Laboratory data

composition, source, electron mass [m_e]
ZnTe (cubic), experimental, 0.12
"Si (average over strongly anisotropic band, near X, 300 K)", experimental, 0.3
"Si (conductivity (optical) mass, heavily As-doped n-type)", experimental, 0.267
"GaAs (curvature mass at zone centre, 300 K)", experimental, 0.063
"GaAs (F-43m, zincblende, Gamma valley, low temperature)", experimental, 0.067
"GaP (zincblende, transverse)", experimental, 0.25
"AlAs (F-43m, (100) minimum, longitudinal)", experimental, 1.1
CdO, experimental, 0.14